According to lab measurements, Ni0.7Co0.002Fe2.2O4 (cubic ferrite, 293 K) has a magnetic anisotropy constant of -0.0018 MJ/m³. In the laboratory, Mn0.92Co0.09Fe1.99O4 (295 K) shows a magnetic anisotropy constant of 0.0037 MJ/m³. According to lab measurements, Y2Fe14B (300 K) has a magnetic anisotropy constant of 1.1 MJ/m³. In the laboratory, Co0.036Mg0.75Mn0.53Fe1.71O3.996 (Fd-3m, spinel, K1, 88 K) shows a magnetic anisotropy constant of 0.046 MJ/m³. According to lab measurements, BaZn1.5Fe16.5O27 (P63/mmc, polycrystal, W, K1, crystal-oriented sample, 293 K) has a magnetic anisotropy constant of 0.21 MJ/m³. According to lab measurements, Mn0.98Fe1.99O4 (K1, 290 K) has a magnetic anisotropy constant of -0.0041 MJ/m³. According to lab measurements, Fe0.1Co0.1Ni0.8 (293 K) has a magnetic anisotropy constant of -0.0002 MJ/m³. According to lab measurements, Ni46.5Mn24.7Ga24.7Fe3.2Cu0.9 (polycrystal, martensite, effective anisotropy of textured polycrystal, below single-crystal value, 10 K) has a magnetic anisotropy constant of 0.23 MJ/m³.